Values from experiment

composition & method & core-level binding energy [eV] \\
\hline
YBa2Cu3O6.95 (orthorhombic, 5p1/2, relative to Fermi level, for Ba) & experiment & 15.3 \\
Rh (4p3/2, for Rh) & experiment & 47.3 \\